Measured properties

According to lab measurements, NdBr3(H2O)6 (monoclinic) has a unit cell of a = 10.073 Å, b = 6.785 Å, c = 8.212 Å.
In the laboratory, MgCaAl2(PO4)2(OH)4(H2O)7 (angastonite, triclinic, 87 K) shows a unit cell of a = 13.259 Å, b = 26.98 Å, c = 6.127 Å.